Reported measurements

formula, source, saturation magnetisation [T]
CuFe2O4 (saturation), lab-measured, 0.17
Ni (annealed), lab-measured, 0.61
"Mg0.6Zn0.25Mn0.45Fe1.7O4 (Fd-3m, ceramic, spinel)", lab-measured, 0.248
"BaBi0.45(CoTi)1.2Fe9.15O19 (ceramic, M-type hexaferrite, 94.9% dense, sintered at 920 C, 298 K)", lab-measured, 0.32723
"Fe0.9O (film, anomalous ferromagnetic-like off-stoichiometric sputtered film, antiferromagnetic in bulk, 298 K)", lab-measured, 0.251
"MnAl (P4/mmm, L1_0)", lab-measured, 0.704
"Fe3O4 (bulk saturation value, 300 K)", lab-measured, 0.625
"Fe80B20 (amorphous, approximate saturation induction, metallic glass ribbon, 298 K)", lab-measured, 1.6
Fe3O4 (magnetite), lab-measured, 0.63
"Yb3Fe5O12 (Ia-3d, garnet, 298 K)", lab-measured, 0.163
"Er3Fe5O12 (Ia-3d, garnet, 300 K)", lab-measured, 0.11
Fe0.512Ni0.488, lab-measured, 1.58
SmFe10Mo2, lab-measured, 0.97
"NiFe1.69Al0.31O4 (polycrystal, 298 K)", lab-measured, 0.1425
"Fe0.61Co0.39 (approximate, 40 wt% Co)", lab-measured, 2.4
"Mn0.48Zn0.52Fe2O4 (saturation flux density B_sat, 298 K)", lab-measured, 0.36